composition & method & hyperfine field [kOe] \\
\hline
Eu2PdSi3 (powder, R1 site, for Eu, 2 K) & experiment & 414 \\